formula, source, elastic constant C12 [GPa]
"CsBr (adiabatic, 300 K)", measured, 8.4
InP, measured, 56
CuZn, measured, 110
"Mg (hexagonal, 293 K)", measured, 26
KF, measured, 15
"CaF2 (cubic, 298 K)", measured, 46
"Li2GeO3 (orthorhombic, 293 K)", measured, 36
LiTaO3 (293 K), measured, 52
RbCl (259 K), measured, 6.1
"BaF2 (cubic, 298 K)", measured, 41
"Fe (Im-3m, bcc, 298 K)", measured, 135
"LiH (Fm-3m, NaCl type, 7Li isotope, 298 K)", measured, 15
"NaNH4SeO4(H2O)2 (orthorhombic, 293 K)", measured, 8.3
La3Ga5SiO14 (langasite), measured, 104
KI (295 K), measured, 4.5
"K (cubic, 295 K)", measured, 3.1